Reported measurements

Q: What refractive index has been measured for Mn2SiO4 (at 589 nm, tephroite, middle principal value)?
A: 1.8.

Q: What refractive index has been measured for SiO2 (amorphous, at 589 nm, commercial fused silica, 99.5% SiO2)?
A: 1.5.

Q: What refractive index has been measured for MgF2 (film, at 550 nm, indicative, varies with preparation)?
A: 1.4.

Q: What refractive index has been measured for (NH4)AlSi3O8(H2O)0.5 (at 589 nm, buddingtonite, least principal value)?
A: 1.5.

Q: What refractive index has been measured for NaCl (Fm-3m, rock salt, visible light)?
A: 1.5.

Q: What refractive index has been measured for Mg3Si2O5(OH)4 (at 589 nm, serpentine, monoclinic, middle principal value)?
A: 1.6.

Q: What refractive index has been measured for SiO2 (at 589 nm, coesite, mean index)?
A: 1.6.

Q: What refractive index has been measured for KAl2(AlSi3O10)(OH)2 (at 589 nm, muscovite, natural rose-muscovite, minor Li, Rb, F, middle principal value)?
A: 1.6.

Task: give the experimental result for KAl2(AlSi3O10)(OH)2 (muscovite, natural mica).
Answer: refractive index 1.6

Q: What refractive index has been measured for Pt(NH3)2(NO2)2 (isomer with NH3 trans to NO2, least principal value)?
A: 1.7.

Q: What refractive index has been measured for LiF (at 589 nm, Cr-doped, yellow)?
A: 1.4.

Task: give the experimental result for ZnFe(SO4)2(OH)(H2O)7 (at 589 nm, zincobotryogen, single value).
Answer: refractive index 1.6

Q: What refractive index has been measured for CaSO4(H2O)2 (at 589 nm, gypsum)?
A: 1.5.

Q: What refractive index has been measured for GaAs (at 12000 nm)?
A: 3.3.

Task: give the experimental result for (NH4)2Mg(SO4)2(H2O)6 (at 589 nm, boussingaultite, middle principal value).
Answer: refractive index 1.5

Task: give the experimental result for NaBO2(H2O)2 (at 589 nm, greatest principal value).
Answer: refractive index 1.5